Laboratory data

- SnO2 (P42/mnm, rutile): electronic permittivity (lab-measured) 3.9
- PbS (Fm-3m, cubic): electronic permittivity (lab-measured) 17
- As2Se3 (along a, 300 K): electronic permittivity (lab-measured) 10.5
- CrSi2: electronic permittivity (lab-measured) 30